Measured properties

As measured, Sr3GdRhO6 (R-3c, powder, K4CdCl6 type, for Gd) is found to have an effective paramagnetic moment of 7.8 μB.

As measured, GdAl1.9Ni0.1 (for Gd) is found to have an effective paramagnetic moment of 8.28 μB.

As measured, Co0.02Au0.98 (spin-glass alloy, clusters may enhance moment, for Co) is found to have an effective paramagnetic moment of 1.3 μB.

As measured, TbAu2Si2 (for Tb) is found to have an effective paramagnetic moment of 9.78 μB.

As measured, TbFe4As12 (Im-3, polycrystal, filled skutterudite, fit above 150 K, for Tb) is found to have an effective paramagnetic moment of 9.76 μB.

As measured, Er3Ni7B2 (for Er) is found to have an effective paramagnetic moment of 9.52 μB.

As measured, Mg2MnRh5B2 (P4/mbm, ordered Ti3Co5B2 type, Curie-Weiss fit above 160 K, for Mn) is found to have an effective paramagnetic moment of 3.2 μB.

CoBr2 (Curie-Weiss fit above about 60 K, for Co) was studied experimentally, and its effective paramagnetic moment equals 5.3 μB.

As measured, Tm (above Neel temperature, for Tm) is found to have an effective paramagnetic moment of 7.6 μB.

As measured, MnTe (hexagonal, for Mn) is found to have an effective paramagnetic moment of 6.07 μB.

As measured, Cr(NO3)3(H2O)9 (for Cr) is found to have an effective paramagnetic moment of 3.43 μB.

As measured, CoF2 (for Co) is found to have an effective paramagnetic moment of 5.15 μB.